Experimental results

Researchers measured CaMgSi2O6 (at 589 nm, diopside, average for natural mineral, middle principal value) and found that its refractive index is 1.672.
When Sc2O3 (film, at 900 nm, substrate at 523-573 K) is measured, the refractive index is 1.86.
Researchers measured CaCO3 (R-3c, at 589 nm, calcite, least principal value) and found that its refractive index is 1.49.
When Ge (approximate, in the infrared) is measured, the refractive index is 4.